Reported measurements

[measured] NpSe (Fm-3m, NaCl type, 298 K): unit cell = a = 5.81 Å
[measured] Ni2MnAl (B2/L2_1, quenched, partly disordered): unit cell = a = 5.82 Å
[measured] PbBi4Se1.05Te5.95 (trigonal, quenched from 500 C): unit cell = a = 4.37 Å, c = 23.84 Å
[measured] OsTa (I-43m, A12): unit cell = a = 9.77 Å
[measured] (UO3)4(H2O)9 (schoepite): unit cell = a = 14.43 Å, b = 16.92 Å, c = 14.78 Å
[measured] SnO (P4/nmm, litharge type (B10)): unit cell = c = 4.82 Å
[measured] FeS (troilite): unit cell = a = 5.96 Å, c = 11.74 Å
[measured] (NH4)2SO4 (mascagnite, arcanite type, orthorhombic): unit cell = a = 7.78 Å, b = 5.99 Å, c = 10.64 Å